Laboratory data

- Ga0.97In0.03As (direct; n-type, n = 1-4e17 cm-3, optical absorption, 77 K): band gap (lab-measured) 1.47 eV
- BN (hexagonal (h-BN), approximate value): band gap (lab-measured) 5.8 eV
- SmS (semiconducting, 4f-5d separation): band gap (lab-measured) 0.2 eV
- TiO2 (Pbca, brookite): band gap (lab-measured) 3.12 eV
- BaBi2O6 (P-31m, PbSb2O6 type): band gap (lab-measured) 1.93 eV
- CaO (Fm-3m, NaCl type, approximate value): band gap (lab-measured) 7.0 eV
- GeO2 (rutile): band gap (lab-measured) 4.6 eV
- Cu2O (direct, dipole-forbidden): band gap (lab-measured) 2.17 eV
- InSb (300 K): band gap (lab-measured) 0.17 eV
- CdGeP2: band gap (lab-measured) 1.8 eV
- Si (Si24, orthorhombic, direct, approximate value): band gap (lab-measured) 1.3 eV
- Al2O3: band gap (lab-measured) 9.2 eV
- SnTe (film, 8e+20 carriers per cm³, approximate, heavily p-type, tunnelling I-V): band gap (lab-measured) 0.3 eV
- MnO (298 K): band gap (lab-measured) 3.6 eV
- Si (indirect): band gap (lab-measured) 1.11 eV
- NaNbO3: band gap (lab-measured) 3.48 eV